Table 2. Band gap of some solids
Material	E_g (eV)
MnSi	0
Cu₂MnSnSe₄	0.88